| Material | E_g (eV) |
|---|---|
| AlP | 2.45 |
| ScP | 1.1 |